Measured properties

In the laboratory, Cs3Ti2Br9 shows a formation enthalpy of -623 kcal/mol.

According to lab measurements, CsH (Fm-3m, rock-salt) has a formation enthalpy of -13.5 kcal/mol.

According to lab measurements, SeCl4 has a formation enthalpy of -46 kcal/mol.

According to lab measurements, PbI2 (298 K) has a formation enthalpy of -41.6 kcal/mol.

According to lab measurements, Cd(OH)2 (293 K) has a formation enthalpy of -133.41 kcal/mol.

In the laboratory, SiO2 (amorphous, 298 K) shows a formation enthalpy of -214.8 kcal/mol.

According to lab measurements, AgONC has a formation enthalpy of 43.2 kcal/mol.

According to lab measurements, ZrB2 has a formation enthalpy of -76 kcal/mol.

In the laboratory, Fe3O4 (Fd-3m, spinel, 298 K) shows a formation enthalpy of -267 kcal/mol.

According to lab measurements, NaAlSi3O8 (low albite, 298.15 K) has a formation enthalpy of -939.68 kcal/mol.

In the laboratory, Fe3C (α, cementite, 298 K) shows a formation enthalpy of 6 kcal/mol.

According to lab measurements, Pd(CN)2 has a formation enthalpy of 52.6 kcal/mol.

According to lab measurements, As (γ, yellow, cubic, 298 K) has a formation enthalpy of 3.5 kcal/mol.

According to lab measurements, Li2O2 (298 K) has a formation enthalpy of -151.2 kcal/mol.

In the laboratory, NH4CNO (298 K) shows a formation enthalpy of -72.75 kcal/mol.

According to lab measurements, Cd(OH)2 (298 K) has a formation enthalpy of -135 kcal/mol.

According to lab measurements, Cd3N2 (298 K) has a formation enthalpy of 39.8 kcal/mol.

In the laboratory, Mn(NH3)2Br2 (298.15 K) shows a formation enthalpy of -155.2 kcal/mol.

In the laboratory, H2SeO4 (298 K) shows a formation enthalpy of -128.6 kcal/mol.

According to lab measurements, CsOH (298 K) has a formation enthalpy of -97.2 kcal/mol.

According to lab measurements, NH4HCO3 (291 K) has a formation enthalpy of -202.8 kcal/mol.

In the laboratory, AlAs (298 K) shows a formation enthalpy of -27.8 kcal/mol.

According to lab measurements, SmH2 (from dissociation pressures) has a formation enthalpy of -48.2 kcal/mol.

In the laboratory, BrCN (298 K) shows a formation enthalpy of 32.5 kcal/mol.

According to lab measurements, Na2SiO3 has a formation enthalpy of -371.2 kcal/mol.

In the laboratory, PuC2 (298 K) shows a formation enthalpy of -8.25 kcal/mol.

In the laboratory, ZrO(NO3)2(H2O)3.5 (298 K) shows a formation enthalpy of -562.8 kcal/mol.

In the laboratory, Co2SiO4 (298 K) shows a formation enthalpy of -336.2 kcal/mol.

According to lab measurements, MnSO4(H2O) (II, 298 K) has a formation enthalpy of -322.4 kcal/mol.

According to lab measurements, CoP (298 K) has a formation enthalpy of -35 kcal/mol.

According to lab measurements, Mn5Al8 (298 K) has a formation enthalpy of -40.8 kcal/mol.

According to lab measurements, Sb2Cd3 (298 K) has a formation enthalpy of -4 kcal/mol.